Laboratory data

composition, source, longitudinal speed of sound [km/s]
"MgO (Fm-3m, rock salt, Hill average from single-crystal constants, 300 K)", experimental, 9.7
AlSb (298 K), experimental, 4.8
"SiO2 (α-quartz, along [100], 298 K)", experimental, 5.6
"Al23O27N5 (Fd-3m, ceramic, spinel)", experimental, 10
"ZrSiO4 (metamict zircon, metamict, Hill average of single-crystal constants, 298 K)", experimental, 7.7
"Al2O3 (R-3c, corundum)", experimental, 11
"Ag (along [110], 293 K)", experimental, 3.8
"LiNbO3 (at 500 MHz, along c, 290 K)", experimental, 7.4
Mg1.84Fe0.16SiO4 (298 K), experimental, 8.4
"YBa2Cu3O7 (ceramic, sinter-forged, in the basal plane, 298 K)", experimental, 4.4
TeO2 (298 K), experimental, 3.9
Tm, experimental, 3
"Cu (along [110], 293 K)", experimental, 5
Au, experimental, 3.5
Cr (298 K), experimental, 6.5
"(ZrO2)0.88(Y2O3)0.12 (Fm-3m, fluorite, Hill average from single-crystal constants, 298 K)", experimental, 7.3
Ni (isotropic), experimental, 5.6
"Al1.9Cr0.1O3 (R-3c, polycrystal, α-corundum structure)", experimental, 11
"Bi12GeO20 (I23, sillenite, along [111])", experimental, 3.3
"FeAl2O4 (Fd-3m, spinel, along [110])", experimental, 9.1
"SiO2 (amorphous, fused quartz)", experimental, 6
"Zn4Si2O7(OH)2(H2O) (Imm2, hemimorphite, isotropic aggregate, Hashin-Shtrikman average from single-crystal moduli, 298 K)", experimental, 5.6
"FeS2 (pyrite, mean value for mineral)", experimental, 7.9
"BN (F-43m, zinc blende, derived from elastic constants, along [110], 300 K)", experimental, 17